Laboratory data

Task: give the experimental result for Ba(ReO4)2 (4f7/2, for Re).
Answer: core-level binding energy 46.2 eV

Task: give the experimental result for V (2s, for V).
Answer: core-level binding energy 626.9 eV